| formula | unit cell, measured |
|---|---|
| SiO2 (coesite) | a = 7.152 Å |
| Cd4GeSe6 (monoclinic) | c = 12.852 Å |